The accepted value for the forbidden gap of Nd4(GeS4)3 is approximately 2.62 eV. For NdOs4Sb12, the forbidden gap is zero.